[experimental] PuF4 (monoclinic): unit cell = a = 12.59 Å, c = 8.29 Å
[experimental] Pd2MnAl (B2, B2 disordered, doubled L2_1-type cell): unit cell = a = 6.165 Å
[experimental] Sb2OS2 (kermesite, triclinic cell): unit cell = a = 11.66 Å, b = 8.24 Å, c = 11.19 Å
[experimental] Pb2Cu5(UO2)2(SeO3)6(OH)6(H2O)2 (demesmaekerite): unit cell = b = 10.039 Å
[experimental] Rh0.286Se0.714 (Pa-3, powder, pyrite, 71.4 at.% Se, Se-rich RhSe2 phase): unit cell = a = 5.985 Å
[experimental] Bi2Te2Se (R-3m, tetradymite-type): unit cell = a = 4.28 Å, c = 29.86 Å
[experimental] K2CdNi(NO2)6: unit cell = a = 10.28 Å
[experimental] ZnF2 (P42/mnm, rutile): unit cell = a = 4.7 Å, c = 3.13 Å